Measurements on Ag (at 1000 nm, polished, fresh surface) yield a reflectance of 99 %. Measurements on MoS2 (at 625 nm, molybdenite, in air, unpolarised, mean over grains of varied orientation in polished ore) yield a reflectance of 28 %.